compound & method & ferroelectric Curie temperature [K] \\
\hline
SbS0.7Se0.3I & experiment & 194 \\